{"formula": "CaMgSi2O6 (diopside)", "source": "experimental", "melting point [°C]": 1391}
{"formula": "TiO (cubic)", "source": "experimental", "melting point [°C]": 1722}
{"formula": "Cr23C6", "source": "experimental", "melting point [°C]": 1577}
{"formula": "TlF3", "source": "experimental", "melting point [°C]": 550}